- Mg2SiO4 (Pnma, olivine (forsterite), compression up to 6 GPa): pressure derivative of the bulk modulus (measured) 4.2
- B (B28): pressure derivative of the bulk modulus (measured) 1.8
- MgAl2O4 (spinel, 298 K): pressure derivative of the bulk modulus (measured) 5
- Fe0.853Si0.147 (α (bcc)): pressure derivative of the bulk modulus (measured) 4.6
- LiF (Fm-3m, rock salt, isothermal, from single-crystal constants, 300 K): pressure derivative of the bulk modulus (measured) 5.2
- Pt (isothermal, fitted with high-temperature data, 300 K): pressure derivative of the bulk modulus (measured) 4.8
- MgO (polycrystal): pressure derivative of the bulk modulus (measured) 3.9
- Ag (Rydberg-Vinet fit, updated ruby pressure scale, 300 K): pressure derivative of the bulk modulus (measured) 6.2
- CaMgSi2O6 (clinopyroxene, from high-pressure experiments): pressure derivative of the bulk modulus (measured) 4.5
- TiO2 (P42/mnm, rutile, adiabatic modulus, Hill average, 298 K): pressure derivative of the bulk modulus (measured) 6.9
- Ta (isothermal): pressure derivative of the bulk modulus (measured) 3.7
- Al2O3 (R-3c, corundum, isothermal, 298 K): pressure derivative of the bulk modulus (measured) 4
- Si (isentropic): pressure derivative of the bulk modulus (measured) 4.2
- MgO (Fm-3m, periclase, adiabatic, 300 K): pressure derivative of the bulk modulus (measured) 4.1
- Mg3Al2Si3O12 (pyrope, isothermal): pressure derivative of the bulk modulus (measured) 4.5
- Al2O3 (R-3c, corundum (α), ruby, 0.05 mol% Cr3+, to 9 GPa, 300 K): pressure derivative of the bulk modulus (measured) 4.3
- Si (diamond): pressure derivative of the bulk modulus (measured) 4.2
- Cu (adiabatic value raised about 5% to isothermal): pressure derivative of the bulk modulus (measured) 5.7
- Au (Fm-3m, isothermal): pressure derivative of the bulk modulus (measured) 6.3
- MgF2 (P42/mnm, rutile): pressure derivative of the bulk modulus (measured) 5.1
- NaF (Fm-3m, NaCl structure, adiabatic, dB_S/dP, 298 K): pressure derivative of the bulk modulus (measured) 5.2
- KBr (adiabatic modulus, isothermal pressure derivative, 300 K): pressure derivative of the bulk modulus (measured) 5.4
- Te: pressure derivative of the bulk modulus (measured) 8.4
- Ta: pressure derivative of the bulk modulus (measured) 3.7